- Si3N4 (amorphous, optical absorption): optical gap (experimental) 4.5 eV
- Ag2S (powder, direct-transition Tauc fit, coarse-crystalline powder, about 500 nm particles, diffuse reflectance): optical gap (experimental) 0.9 eV
- Se (amorphous, film, as deposited, approximate value, UV-VIS): optical gap (experimental) 2.2 eV
- Si0.86H0.14 (amorphous, film, a-Si:H, E04 (absorption coefficient 1e4 cm-1), CVD at 445 C, optical absorption): optical gap (experimental) 1.9 eV
- Zn0.98Y0.02O (P63mc, film, wurtzite, transmittance, 298 K): optical gap (experimental) 3.3 eV
- ZnO (P63mc, film, wurtzite, direct allowed, RF sputtered, annealed at 400 C, Tauc plot): optical gap (experimental) 3.2 eV
- NiAl2O4 (Fd-3m, ceramic, spinel, direct-transition plot, UV-Vis absorption, 298 K): optical gap (experimental) 3.3 eV
- As20Sb20S60 (amorphous, film, indirect allowed Tauc fit, after 532 nm laser illumination, optical transmission, 298 K): optical gap (experimental) 1.9 eV